Values from experiment

[experimental] Mn5Si4O10(OH)6 (at 589 nm, bementite): refractive index = 1.65
[experimental] Al2O3 (R-3c, at 700 nm, corundum, ruby, 0.05-1 wt% Cr2O3 doped, along c): refractive index = 1.755
[experimental] MnSO4(H2O) (at 589 nm, least principal value): refractive index = 1.562
[experimental] K2Co(SO4)2(H2O)6 (at 434 nm, monoclinic, middle principal value): refractive index = 1.4961